In the laboratory, TiC (shortest metal-metal distance, not Ti-C, for Ti-Ti) shows a bond length of 3 Å.
According to lab measurements, Ag2SO3 (P21/c, for S-O) has a bond length of 1.5 Å.
According to lab measurements, Sm0.75Y0.25S (mixed-valent phase, for Sm-S, 300 K) has a bond length of 2.8 Å.
According to lab measurements, Al2SiO5 (kyanite, mean over the six bonds of site Al4, for Al-O) has a bond length of 1.9 Å.
In the laboratory, Na(Mg0.5Si0.5)Si2O6 (pyroxene, mean over octahedral Si site, for Si-O, 298 K) shows a bond length of 1.8 Å.
In the laboratory, CoSiO3 (orthopyroxene, tetrahedron mean, site SiB, for Si-O) shows a bond length of 1.6 Å.
According to lab measurements, La1.5Ca0.5Co0.97Cr0.03O4 (Amm2, powder, average in-plane Co(1)-O, Co3+ site, nominal composition, excess oxygen, for Co-O, 10 K) has a bond length of 1.9 Å.
In the laboratory, La0.5Ca0.5MnO3 (Mn4+ octahedra, approximate, low-temperature charge-ordered state, for Mn-O) shows a bond length of 1.9 Å.
In the laboratory, SbF5 (mean terminal Sb-F, tetrameric units, for Sb-F) shows a bond length of 1.8 Å.
According to lab measurements, RbMnCl3(H2O)2 (β, Cl(II) site, for Mn-Cl) has a bond length of 2.5 Å.
According to lab measurements, MnF3 (C2/c, powder, monoclinic, VF3 type, shortest of three pairs in distorted octahedron, for Mn-F, 291 K) has a bond length of 1.8 Å.
In the laboratory, Na2CrOH(CrO4)2 (P21/m, shortest in octahedral Cr(III) site, for Cr-O) shows a bond length of 2 Å.
According to lab measurements, Zn(NO3)2(Hg(CN)2)2(H2O)7 (C2/c, for Zn-N) has a bond length of 2.1 Å.
According to lab measurements, K2CuF4 (shortest equatorial bonds of elongated CuF6 octahedron, for Cu-F) has a bond length of 1.9 Å.
In the laboratory, ZnO (P63mc, wurtzite, for Zn-O) shows a bond length of 2 Å.
According to lab measurements, Cs2UNb6Cl15O3 (mean, inner Cl ligand, for Nb-Cl) has a bond length of 2.5 Å.